| compound | elastic constant C11 [GPa], measured |
|---|---|
| MgO (Fm-3m, periclase, zero-pressure intercept of linear fit to 4.4 GPa, 298 K) | 296.8 |
| PbTe (adiabatic, 298 K) | 107.2 |
| MgAl2O4 | 282 |
| Zr (hexagonal, adiabatic, 298 K) | 143.4 |
| NaCl (Fm-3m, NaCl structure, adiabatic, 298 K) | 49 |
| Ca3Cr2Si3O12 (uvarovite, garnet, 298 K) | 304 |
| Mg1.86Fe0.14SiO4 (olivine, 298 K) | 323.7 |
| Co2SiO4 (700 K) | 294.5 |
| Cd | 115 |
| MgAl2O4 (spinel, 300 K) | 292.2 |
| Si (Fd-3m, diamond) | 167 |
| KI (295 K) | 27.6 |